compound & method & melting point [K] \\
\hline
SO3 (branched-chain form) & experiment & 335 \\
Cu(ClO3)2(H2O)6 & experiment & 338 \\
Nd & experiment & 1300 \\
FeTiO3 (trigonal) & experiment & 1640 \\
AgBr (cubic) & experiment & 705 \\
SF6 & experiment & 223 \\
KAlSi2O6 & experiment & 1960 \\
Y(NO3)3(H2O)4 (congruent) & experiment & 349 \\
TiO (Fm-3m, cubic) & experiment & 2010 \\
V2B3 & experiment & 2930 \\
CaTiSiO5 & experiment & 1670 \\
N2 (hexagonal) & experiment & 63 \\
PCl3 & experiment & 181 \\
Co0.75Nb0.25 (P63/mmc, C36 Laves, incongruent, peritectic) & experiment & 1540 \\
Ar (solid, approximate normal melting point) & experiment & 84 \\
SiO2 (β-tridymite) & experiment & 1970 \\